As measured, NH4H2PO4 (at 630 nm, ADP, in the basal plane) is found to have a refractive index of 1.52.
As measured, BaAl2Si2O8 (at 671 nm, paracelsian, least principal value) is found to have a refractive index of 1.5634.
As measured, MgSO4(H2O)6 (C2/c, at 589 nm, hexahydrite, least principal value, 298 K) is found to have a refractive index of 1.426.
KH2PO4 (at 1064 nm, in the basal plane) was studied experimentally, and its refractive index equals 1.495.
AlN (at 4000 nm, along c, 298 K) was studied experimentally, and its refractive index equals 2.092.
SiO2 (at 299792 nm, quartz, at 1 THz) was studied experimentally, and its refractive index equals 2.109.
As measured, MnSn(OH)6 (at 589 nm, tetrawickmanite) is found to have a refractive index of 1.724.
HFeO2 (Pnma, at 589 nm, goethite, least principal value) was studied experimentally, and its refractive index equals 2.26.
PbSO4 (anglesite, red light, least principal value) was studied experimentally, and its refractive index equals 1.874.
As measured, Be3Al2Si6O18 (P6/mcc, at 589 nm, beryl, natural, most common value, in the basal plane) is found to have a refractive index of 1.576.
Ag (at 10000 nm) was studied experimentally, and its refractive index equals 10.8.
(UO2)6(OH)10(SO4)(H2O)12 (at 589 nm, uranopilite, least principal value) was studied experimentally, and its refractive index equals 1.62.
As measured, BaAl12O19 (at 589 nm, middle principal value) is found to have a refractive index of 1.702.
As measured, Al4Fe3(OH)6(PO4)4(H2O)2 (at 589 nm, middle principal value) is found to have a refractive index of 1.653.
Na2CaSi20Al4O48(H2O)14 (at 589 nm, mordenite, least principal value) was studied experimentally, and its refractive index equals 1.474.
BaCdBr4(H2O)4 (triclinic, red light, middle principal value) was studied experimentally, and its refractive index equals 1.693.
CaAl3(PO4)(SO4)(OH)6 (at 589 nm, woodhouseite) was studied experimentally, and its refractive index equals 1.636.
As measured, SiO2 (at 589 nm, alpha-quartz, in the basal plane) is found to have a refractive index of 1.5442.
Al (film, at 2500 nm, indicative, varies with preparation) was studied experimentally, and its refractive index equals 3.25.
As measured, Ba4.35Na1.65Nb9.65Ti0.35O30 (along c, 298 K) is found to have a refractive index of 2.237.
As measured, LaF3 (film, at 700 nm, polycrystalline film, average index) is found to have a refractive index of 1.592.
As measured, CsBr (Pm-3m, n infinity, electronic long-wavelength limit) is found to have a refractive index of 1.669.
As measured, K2CO3(H2O)2 (at 589 nm, monoclinic, greatest principal value) is found to have a refractive index of 1.573.
As measured, CdI2 (at 589 nm, middle principal value) is found to have a refractive index of 2.36.
CaFeSi2O6 (C2/c, at 589 nm, hedenbergite, least principal value) was studied experimentally, and its refractive index equals 1.725.
As measured, Ca2PO4OH(H2O)2 (at 589 nm, isoclasite, least principal value) is found to have a refractive index of 1.565.
BaSO4 (at 589 nm, orthorhombic) was studied experimentally, and its refractive index equals 1.636.
As measured, Al (at 206.6 nm, 298 K) is found to have a refractive index of 0.13.
(NH4)2UO2Cl4(H2O)2 (at 589 nm, least principal value) was studied experimentally, and its refractive index equals 1.57.
As measured, ZnS (P63mc, at 600 nm, wurtzite, in the basal plane) is found to have a refractive index of 2.363.
CaMgSi2O6 (at 589 nm, diopside, greatest principal value) was studied experimentally, and its refractive index equals 1.694.
As measured, CoSi2 (Fm-3m, film, at 517 nm, fluorite, epitaxial MBE film) is found to have a refractive index of 3.566.